By experiment, one obtains for Dy (hexagonal, 298 K) an elastic constant C11 of 74 GPa.

Measurements on ZnO (P63mc, zincite, 298 K) yield an elastic constant C11 of 209 GPa.

Measurements on Fe2SiO4 (300 K) yield an elastic constant C11 of 266.9 GPa.

By experiment, one obtains for CaCO3 (R-3c, calcite) an elastic constant C11 of 137.1 GPa.